Experiments find that Al2O3 (α, theoretical full density) has a density of 3.984 g/cm³. Experiment gives FeOOH (goethite) a density of 4.269 g/cm³. Experiment gives LiNi0.8Co0.15Al0.05O2 (R-3m, α-NaFeO2 type, theoretical (fully dense) value) a density of 4.8 g/cm³. Experiments find that AgCl (cubic) has a density of 5.56 g/cm³. Experiment gives Ho (given as specific gravity) a density of 8.76 g/cm³. Experiment gives CsZnTbSe3 (orthorhombic, X-ray density from lattice parameters, 153 K) a density of 5.493 g/cm³. Experiments find that FeO(OH) (Pnma, goethite, from unit cell) has a density of 4.294 g/cm³. Experiments find that NiIn2S3.5Se0.5 (Fd-3m, spinel, 298 K) has a density of 4.93 g/cm³. Experiments find that CaSiO3 (wollastonite, monoclinic) has a density of 2.92 g/cm³. Experiment gives ZrSiO4 (I41/amd, zircon, blue gem zircon, given as specific gravity) a density of 4.69 g/cm³. Experiments find that KF (Fm-3m, NaCl type, 293 K) has a density of 2.48 g/cm³. Experiment gives CaC2 (given as specific gravity) a density of 2.22 g/cm³.